## SiO2 (α quartz, 298 K)
Measured results
unit cell: a = 4.912 Å, c = 5.404 Å

## DyBa2Cu3O6.25 (P4/mmm, oxygen-deficient perovskite, 298 K)
Measured results
unit cell: a = 3.868 Å, c = 11.811 Å

## Mn2TiO4 (P4322, α, tetragonal distorted spinel)
Measured results
unit cell: c = 8.564 Å

## Th2Cu (I4/mcm, powder, CuAl2 type (C16))
Measured results
unit cell: a = 7.28 Å

## Mn (complex cubic)
Measured results
unit cell: a = 8.911 Å

## PtPAs (Pa-3, pyrite, 298 K)
Measured results
unit cell: a = 5.842 Å

## TlCl2 (I41/a, scheelite type)
Measured results
unit cell: a = 6.965 Å, c = 15.528 Å

## Ce2(SO4)3(H2O)5 (B2/b setting, unique axis c, gamma 119.75 deg)
Measured results
unit cell: a = 15.732 Å, b = 10.361 Å, c = 9.612 Å

## ThC2 (Fm-3m, γ, cubic, 2028 K)
Measured results
unit cell: a = 5.817 Å

## CoAsS (cubic)
Measured results
unit cell: a = 5.611 Å

## Bi2Mn4O10
Measured results
unit cell: a = 7.47 Å

## La4Si9Al5O30N (polycrystal, W-phase, nominal mean composition of W-phase)
Measured results
unit cell: a = 12.06 Å, b = 5.08 Å, c = 10.81 Å